Values from experiment

[measured] Cs: work function = 2 eV
[measured] Ge (diamond, 300 K): work function = 4.4 eV
[measured] Ni (Richardson plot value, 1150 to 1700 K): work function = 5.2 eV
[measured] Bi ((111) face): work function = 4.2 eV
[measured] Sb (R-3m, A7): work function = 4.6 eV
[measured] Al (approximate value): work function = 4.3 eV
[measured] Cu (clean surface in vacuum, average value): work function = 4.4 eV
[measured] LaB6 (approximate): work function = 2.7 eV
[measured] Cd: work function = 3.9 eV
[measured] Mo (polycrystal, bcc): work function = 4.3 eV
[measured] Cs (approximate): work function = 2.1 eV
[measured] HfSe2 (film, 6-monolayer MBE film on AlN): work function = 5.5 eV